Reported measurements

When NiO (Fm-3m, NaCl structure, approximate) is measured, the melting point is 1990 °C. When Co2Si (β) is measured, the melting point is 1332 °C. When SeO2 is measured, the melting point is 340 °C. Researchers measured W and found that its melting point is 3375 °C. Researchers measured KClO3 and found that its melting point is 356 °C. When Fe is measured, the melting point is 1539 °C. Researchers measured NaBr (cubic) and found that its melting point is 747 °C. Researchers measured Cd(NO3)2(H2O)4 (incongruent) and found that its melting point is 59.5 °C.